According to lab measurements, Pt (ITS-90 scale) has a melting point of 2040 K. According to lab measurements, Rn (fcc) has a melting point of 202 K. In the laboratory, W shows a melting point of 3660 K. According to lab measurements, NbC has a melting point of 3770 K. In the laboratory, WCl6 shows a melting point of 553 K. In the laboratory, YB2 (P6/mmm, AlB2 type) shows a melting point of 2220 K. In the laboratory, GeH4 shows a melting point of 107 K. According to lab measurements, LiF has a melting point of 1140 K. In the laboratory, Er shows a melting point of 1800 K. In the laboratory, RbBr (cubic) shows a melting point of 966 K. According to lab measurements, CaSO4 (β) has a melting point of 1740 K. According to lab measurements, CuCl2 (crI) has a melting point of 871 K. In the laboratory, RbSb shows a melting point of 883 K. According to lab measurements, Tb2O3 has a melting point of 2610 K. In the laboratory, ZnTe shows a melting point of 1560 K. According to lab measurements, Nb2C (incongruent (peritectic)) has a melting point of 3360 K. According to lab measurements, Cu has a melting point of 1360 K. In the laboratory, HgI2 (Cmc21, β) shows a melting point of 532 K. In the laboratory, CaMgSiO4 (monticellite, incongruent) shows a melting point of 1760 K. According to lab measurements, H2O (ice, approximate value) has a melting point of 273 K. According to lab measurements, Rh (approximate) has a melting point of 2240 K. According to lab measurements, Cr2O3 (hexagonal) has a melting point of 2570 K. According to lab measurements, GaSe (P63/mmc, hexagonal) has a melting point of 1210 K. According to lab measurements, NF3 (solid) has a melting point of 66 K. According to lab measurements, V5Si3 (I4/mcm, D8m) has a melting point of 2280 K. According to lab measurements, MgAl2O4 (solid-liquid boundary of heat capacity table) has a melting point of 2410 K. According to lab measurements, UO2 (Fm-3m, fluorite) has a melting point of 3140 K. In the laboratory, Cr2B (orthorhombic) shows a melting point of 2120 K. In the laboratory, Ni shows a melting point of 1710 K. In the laboratory, Pt shows a melting point of 2040 K. According to lab measurements, BBr3 (triple point) has a melting point of 227 K. In the laboratory, H2 (solid) shows a melting point of 14 K.